{"formula": "Ba8Ga16.4Sn25.0Ge4.6 (I-43m, clathrate-VIII, 298 K)", "source": "experimental", "thermal conductivity [W/(m K)]": 1}
{"formula": "Ni (298 K)", "source": "experimental", "thermal conductivity [W/(m K)]": 83}
{"formula": "MgAl2O4 (spinel, 373 K)", "source": "experimental", "thermal conductivity [W/(m K)]": 13.8}
{"formula": "Pt (1500 K)", "source": "experimental", "thermal conductivity [W/(m K)]": 89.5}
{"formula": "SiC (293 K)", "source": "experimental", "thermal conductivity [W/(m K)]": 100}
{"formula": "Mg (sand cast)", "source": "experimental", "thermal conductivity [W/(m K)]": 159}
{"formula": "Mo2B5 (293 K)", "source": "experimental", "thermal conductivity [W/(m K)]": 26.8}
{"formula": "Ni0.78Cr0.22 (nominal binary alloy, composition converted from weight %, 373 K)", "source": "experimental", "thermal conductivity [W/(m K)]": 13.8}
{"formula": "U (293 K)", "source": "experimental", "thermal conductivity [W/(m K)]": 29.726}
{"formula": "Pb20Ge24Se56 (amorphous, bulk glass, 298 K)", "source": "experimental", "thermal conductivity [W/(m K)]": 0.341}
{"formula": "Hg (rhombohedral, in the basal plane, 200 K)", "source": "experimental", "thermal conductivity [W/(m K)]": 25.8}
{"formula": "FeSi2 (ceramic, doped thermoelectric material, sintered, 670 K)", "source": "experimental", "thermal conductivity [W/(m K)]": 3.5}
{"formula": "MgAl2O4 (Fd-3m, spinel, approximate, 1473 K)", "source": "experimental", "thermal conductivity [W/(m K)]": 5.4}
{"formula": "Cd (256 K)", "source": "experimental", "thermal conductivity [W/(m K)]": 92.9}
{"formula": "Pt (pure, 273.15 K)", "source": "experimental", "thermal conductivity [W/(m K)]": 70.013}
{"formula": "SrY2O4 (Pnma, polycrystal, 98.8% dense, 1200 K)", "source": "experimental", "thermal conductivity [W/(m K)]": 3.4}